Values from experiment

| formula | density [g/cm³], lab-measured |
|---|---|
| NaI (300 K) | 3.6609 |
| V (Im-3m, bcc) | 5.98 |
| K2Cr2O7 (printed as relative density) | 2.676 |
| Pu (δ, high-temperature phase) | 15.92 |
| Re (P63/mmc, hcp (A3)) | 21.03 |
| Ba3(PO4)2 | 5.25 |
| K3CrO8 (I-42m, tetragonal) | 2.89 |
| Y2(SiO4)(CO3) (P-1, iimoriite-(Y), measured specific gravity, natural mineral) | 4.47 |
| Cu0.71Zn0.29 (polycrystal, 70/30 brass, annealed) | 8.52 |
| LiAlSi2O6(H2O) (P21/m, bikitaite) | 2.29 |
| Au (cubic, from specific gravity) | 19.2 |
| CuTlS2 (I-42d, chalcopyrite) | 6.32 |